{"formula": "Cu (Fm-3m, from (111) surface lattice constant, for Cu-Cu)", "source": "experimental", "bond length [Å]": 2.56}
{"formula": "(NH4)2CuCl4 (shortest equatorial bonds of elongated CuCl6 octahedron, for Cu-Cl)", "source": "experimental", "bond length [Å]": 2.3}